W (4f7/2, for W) by measurement -> core-level binding energy 31.37 eV
Al2O3 (2p, for Al) by measurement -> core-level binding energy 73.8 eV
BaCO3 (Pnma, powder, witherite, 1s, for O) by measurement -> core-level binding energy 531.08 eV
CuO (2p3/2, referenced to adventitious C 1s at 284.9 eV, for Cu) by measurement -> core-level binding energy 933.7 eV
RbPdF3 (cubic perovskite, 3d5/2, for Pd) by measurement -> core-level binding energy 337.7 eV
AgInSe2 (4d5/2, relative to valence band edge, for In, 300 K) by measurement -> core-level binding energy 16.7 eV
W (3p3/2, for W) by measurement -> core-level binding energy 2281 eV
Na2SO3 (2s, for Na) by measurement -> core-level binding energy 63 eV
K2SnF6 (3d3/2, C 1s read at 287.4 eV, for Sn) by measurement -> core-level binding energy 496.3 eV
Ta (4f7/2, for Ta) by measurement -> core-level binding energy 21.83 eV
NiCO3 (2p3/2 main peak, for Ni) by measurement -> core-level binding energy 854.7 eV
SiO2 (Si 2p, Si4+ oxide peak, in the dark, oxide on Si in NFDA/TiO2/Si photocathode, for Si) by measurement -> core-level binding energy 103.3 eV
SnO2 (3d5/2, as received, for Sn) by measurement -> core-level binding energy 486.5 eV
NaBr (3d, for Br) by measurement -> core-level binding energy 69.2 eV
Ni2O3 (O 1s, component in nanocrystalline NiO film after PbI2 deposition, for O) by measurement -> core-level binding energy 531.4 eV
WSe2 (monolayer, 4f5/2, on sapphire, for W) by measurement -> core-level binding energy 35 eV